boron phosphide (BP)
Band gap: 2.0 eV

Rb4Pb(PSe4)2
Band gap: 2.22 eV